Take the band gap of Y2S3 to be approximately 2.58 eV.

CuSCN exhibits a band gap of around 3.5 eV.